With a bandgap of around 1.56 eV, thallium antimony disulfide (TlSbS₂) is a semiconductor.

For K₃Sb (α), the bandgap is 1.1 eV.